Experimental results

Researchers measured Pt ((100) face, low coverage, unreconstructed (1x1) surface, for CO) and found that its heat of adsorption is 156 kJ/mol.